Experimental results

## Sb2Te3 (in the basal plane, 80 K)
Measured results
static permittivity: 168